Values from experiment

| composition | static permittivity, measured |
|---|---|
| InAs (F-43m, zincblende) | 14.61 |
| La0.2Y1.8O3 (film, sputtered, annealed at 600 C in N2) | 15 |
| BaBi2Ta2O9 (film, orthorhombic layered perovskite, no excess Bi, annealed at 700 C) | 62.7 |
| Al0.45O0.50N0.05 (amorphous, film, reactively sputtered, 298 K) | 8.35 |
| Pb(Zn0.0667Nb0.1333Zr0.4Ti0.4)O3 (ceramic, perovskite) | 1553 |
| HIO3 (component eps22, at 1 kHz, along b, 298 K) | 12.4 |
| SiO2 (α quartz, mechanically free, in the basal plane) | 4.58 |
| CdS (P63mc, wurtzite, along c) | 10.33 |
| Bi2Te3 (along c, 15 K) | 75 |
| Li2MgTi0.7(Mg0.3333Nb0.6667)0.3O4 (ceramic, microwave frequency, sintered at 1400 C) | 16.19 |
| Cu2O | 7.11 |
| ZnGeP2 (I-42d, at 10-70 MHz, along a) | 15 |
| LiNbO3 (clamped, Z-cut, along c) | 29 |
| SiO2 (amorphous, at 1 kHz, 298 K) | 4 |
| Ba3La2Ti2NbTaO15 (ceramic, microwave frequency) | 46.5 |
| Bi3.97Ce0.03Ti2.98(WNb)0.01O12 (ceramic, at 1 MHz, 298 K) | 150 |
| LiNbO3 (unclamped, congruent Li/Nb=0.972, in the basal plane) | 84.5 |
| AlN (film, reactively evaporated thin film) | 8.5 |
| GaN (hexagonal) | 8.9 |
| La0.6Na0.2Mg0.5W0.5O3 (ceramic, microwave frequency) | 23 |
| Bi2TiTeO8 (ceramic, at 5.7 GHz) | 36 |
| SiO2 (amorphous, fused quartz, at 60 Hz, 298 K) | 3.78 |
| HgS (α (cinnabar), constant stress, along c) | 25.5 |
| Al2O3 (R-3c, sapphire, in the basal plane, 1073 K) | 10.4 |